It takes 1.8 eV to lift an electron across the band gap of CdEr2S4. Mercuric sulfide is characterized by a band gap of 2.0 eV. Y4GaSbS9's band gap is 2.06 eV. Na8Pb2(Ge2S6)2 is known to have a band gap of about 2.43 eV. Another example is Li2SnS3, with a band gap of 2.38 eV. The band gap of Ti2SC is 0 eV, as it is metallic.